Laboratory data

Experiment gives Cu10Zn2Sb4S13 (I-43m, tetrahedrite) a bulk modulus of 44.05 GPa. Experiments find that CaAl2Si2O8 (P-1, anorthite P-1, isothermal, K' fixed at 4, Al-Si order parameter 0.85) has a bulk modulus of 83.1 GPa. Experiment gives C60 (orthorhombic polymer) a bulk modulus of 32.9 GPa. Experiments find that Si (isotropic aggregate from single-crystal data) has a bulk modulus of 97.9 GPa. Experiment gives Fe (293 K) a bulk modulus of 168 GPa. Experiments find that Mn (isothermal) has a bulk modulus of 131 GPa. Experiment gives C (Fd-3m, diamond) a bulk modulus of 430 GPa. Experiment gives Cu (fcc) a bulk modulus of 141 GPa.